Reported measurements

According to lab measurements, KCl (enthalpy of atomisation at 298 K, 298 K) has a cohesive energy of 154.7 kcal/mol.
According to lab measurements, Cs (sublimation enthalpy at 298 K, 298 K) has a cohesive energy of 18.7 kcal/mol.
In the laboratory, Pr (dhcp, heat of sublimation at 25 C, 298 K) shows a cohesive energy of 84.99 kcal/mol.
According to lab measurements, Ag (Fm-3m, fcc, latent heat of sublimation) has a cohesive energy of 68 kcal/mol.
In the laboratory, Rh (standard enthalpy of formation of gaseous atoms) shows a cohesive energy of 133 kcal/mol.
In the laboratory, Sr (enthalpy of atomization at 298 K, 298 K) shows a cohesive energy of 39 kcal/mol.
In the laboratory, K (enthalpy of atomisation at 298 K, 298 K) shows a cohesive energy of 21.5 kcal/mol.
According to lab measurements, Pd (heat of evaporation from the solid at high temperature, 1383 to 1573 K) has a cohesive energy of 95 kcal/mol.
According to lab measurements, Pb (heat of sublimation, approximate) has a cohesive energy of 47 kcal/mol.
In the laboratory, Cr (enthalpy of atomization at 300 K, 300 K) shows a cohesive energy of 95 kcal/mol.
In the laboratory, Bi (heat of atomization from standard state, 298 K) shows a cohesive energy of 50 kcal/mol.
According to lab measurements, W (heat of sublimation at 25 C, 298 K) has a cohesive energy of 201.6 kcal/mol.
In the laboratory, Zr (atomization enthalpy at 298 K, 298 K) shows a cohesive energy of 145.5 kcal/mol.
According to lab measurements, Sb (rhombohedral, atomization enthalpy at 298 K, 298 K) has a cohesive energy of 63 kcal/mol.
According to lab measurements, Sn (β, atomisation enthalpy at 300 K, 300 K) has a cohesive energy of 72 kcal/mol.
In the laboratory, CdTe shows a cohesive energy of 99 kcal/mol.
According to lab measurements, Rb (sublimation enthalpy at room temperature, 298 K) has a cohesive energy of 18.9 kcal/mol.
According to lab measurements, Hg (solid, heat of atomization at the melting point) has a cohesive energy of 15.32 kcal/mol.
In the laboratory, Ti (heat of sublimation, 298 K) shows a cohesive energy of 112 kcal/mol.
In the laboratory, Be (P63/mmc, hcp, heat of sublimation) shows a cohesive energy of 78 kcal/mol.
According to lab measurements, Ca (heat of vaporization to atoms) has a cohesive energy of 46 kcal/mol.
In the laboratory, Sr (heat of atomization at 300 K, 300 K) shows a cohesive energy of 39 kcal/mol.
According to lab measurements, La (sublimation energy, 0 K) has a cohesive energy of 99 kcal/mol.
According to lab measurements, Se (heat of sublimation to monatomic gas, 298 K) has a cohesive energy of 54.3 kcal/mol.
In the laboratory, Ga (heat of sublimation to monatomic gas at 298 K, 298 K) shows a cohesive energy of 64.8 kcal/mol.
In the laboratory, C (heat of atomization at 25 C, 298 K) shows a cohesive energy of 171.7 kcal/mol.
According to lab measurements, CaCl2 has a cohesive energy of 296 kcal/mol.
In the laboratory, Zn (hcp, sublimation enthalpy to monatomic gas, 298.15 K) shows a cohesive energy of 31.17 kcal/mol.
In the laboratory, Ag (Fm-3m, fcc, atomization enthalpy at 298 K, 298 K) shows a cohesive energy of 68 kcal/mol.
According to lab measurements, Zr (P63/mmc, α, A3, heat of sublimation at 298 K, 298 K) has a cohesive energy of 145.5 kcal/mol.
According to lab measurements, Y (298 K) has a cohesive energy of 101 kcal/mol.
In the laboratory, Zn (enthalpy of formation of gaseous atoms at 298 K, 298 K) shows a cohesive energy of 31.2 kcal/mol.